Experimental results

Measurements on AlCl3 (298 K) yield a formation enthalpy of -706 kJ/mol.